Fe (γ, for Ni) by measurement -> activation energy of diffusion 283 kJ/mol
AuZn (β', ordered, for Au, 701 to 923 K) by measurement -> activation energy of diffusion 139 kJ/mol
UO2.063 (for O, 590 to 873 K) by measurement -> activation energy of diffusion 124 kJ/mol
Fe0.799Cr0.201 (for Cr, 1073 to 1673 K) by measurement -> activation energy of diffusion 217 kJ/mol
Zr (for Li, 1048 to 1123 K) by measurement -> activation energy of diffusion 141 kJ/mol
Cu (for H, 470 to 1200 K) by measurement -> activation energy of diffusion 37 kJ/mol
Zr (α, for Cr, in the basal plane, 1023 to 1121 K) by measurement -> activation energy of diffusion 153 kJ/mol
Fe0.979Cr0.021 (for Cr, 1073 to 1673 K) by measurement -> activation energy of diffusion 244 kJ/mol